Experimental results

As measured, ZrC0.756 (293 K) is found to have a thermal conductivity of 11 W/(m K).

S (293 K) was studied experimentally, and its thermal conductivity equals 0.256 W/(m K).

Al2O3 (R-3c, α, 773 K) was studied experimentally, and its thermal conductivity equals 10 W/(m K).

As measured, Cr (273 K) is found to have a thermal conductivity of 96.5 W/(m K).

As measured, Al (99%, cold-drawn wire, 200 K) is found to have a thermal conductivity of 220 W/(m K).

MgSiN2 (ceramic, 900 K) was studied experimentally, and its thermal conductivity equals 11 W/(m K).

K1.52Sn2.96Bi7.52Se15 (polycrystal, approximate value, ingot) was studied experimentally, and its thermal conductivity equals 1.5 W/(m K).

SrCl2 (ceramic, hot pressed with 3 vol% TiO2, corrected for TiO2 and radiation, 1000 K) was studied experimentally, and its thermal conductivity equals 0.628 W/(m K).

VSi2 (293 K) was studied experimentally, and its thermal conductivity equals 25.1 W/(m K).

Ge (solid at melting point, 1211 K) was studied experimentally, and its thermal conductivity equals 15 W/(m K).

As measured, NaCo2O4 (γ, approximate, Na content 1.0-1.2 by EDX, in the basal plane, 300 K) is found to have a thermal conductivity of 5 W/(m K).

As measured, BeO (ceramic) is found to have a thermal conductivity of 255.4 W/(m K).

As measured, Al2O3 (R-3c, polycrystal, alpha, 99.5% pure fiber, 98% dense) is found to have a thermal conductivity of 31.1 W/(m K).

ZnO (bulk sample) was studied experimentally, and its thermal conductivity equals 49 W/(m K).

LiYb0.05Y0.95F4 (along a, 298 K) was studied experimentally, and its thermal conductivity equals 4.1 W/(m K).

As measured, KMg3AlSi3O10(OH)2 (phlogopite, perpendicular to cleavage plane, average, along c) is found to have a thermal conductivity of 0.48 W/(m K).

Ta2N (hexagonal) was studied experimentally, and its thermal conductivity equals 10 W/(m K).

As measured, MgAl2O4 (Fd-3m, ceramic, spinel, 1473 K) is found to have a thermal conductivity of 5.4 W/(m K).

As measured, Al2O3 (ceramic, engineering ceramic, density 3.8 g/cm3) is found to have a thermal conductivity of 30 W/(m K).

As measured, SrZrO3 (perovskite, 773 K) is found to have a thermal conductivity of 2.1 W/(m K).

U (673 K) was studied experimentally, and its thermal conductivity equals 36 W/(m K).

InAs (n-type, n(77 K) = 2e16 cm-3, 80 K) was studied experimentally, and its thermal conductivity equals 170 W/(m K).

H2O (ice, solid (ice)) was studied experimentally, and its thermal conductivity equals 2.24 W/(m K).

As measured, Zn (293 K) is found to have a thermal conductivity of 116.4 W/(m K).